Laboratory data

CuLaSe2 (monoclinic, P2_1/b setting, c unique) by measurement -> unit cell a = 6.73 Å, b = 7.18 Å, c = 7.53 Å
Ag8GeS6 (P4232, γ, 513 K) by measurement -> unit cell a = 10.7 Å
C (Fm-3m, fcc carbon) by measurement -> unit cell a = 3.552 Å
Y (Im-3m, β, bcc, 1573 K) by measurement -> unit cell a = 4.11 Å
CaRuO3 (orthorhombic perovskite) by measurement -> unit cell a = 5.53 Å, b = 5.36 Å, c = 7.67 Å
Sr0.6Pb0.4RuO3 (orthorhombic perovskite, quenched from high pressure) by measurement -> unit cell a = 5.545 Å, b = 5.588 Å, c = 7.856 Å
NaK6MgCa2Al13Si47O120(H2O)36 (direnzoite) by measurement -> unit cell a = 7.579 Å, b = 18.201 Å, c = 26.154 Å
IrSn (P63/mmc, NiAs type, 298 K) by measurement -> unit cell a = 3.988 Å, c = 5.567 Å
(ZrO2)0.97(Y2O3)0.03 (P42/nmc, tetragonal, fluorite-type non-primitive cell, 298 K) by measurement -> unit cell c = 5.18 Å
Na2MoF6 (orthorhombic) by measurement -> unit cell a = 5.76 Å, b = 4.48 Å, c = 10.14 Å
SnO2 (P42/mnm, rutile type) by measurement -> unit cell a = 4.75 Å, c = 3.19 Å
Li6BeZrF12 (I41/amd, tetragonal) by measurement -> unit cell a = 6.57 Å, c = 18.62 Å
HoAl3 (R-3m, HoAl3 type, hR20) by measurement -> unit cell a = 6.052 Å, c = 35.93 Å
VF4 by measurement -> unit cell a = 5.381 Å, b = 5.17 Å, c = 5.34 Å
CeGa2 (P6/mmm, AlB2 type) by measurement -> unit cell a = 4.303 Å, c = 4.307 Å
Sr2CoFe18O30 (U-type hexaferrite) by measurement -> unit cell c = 112.6 Å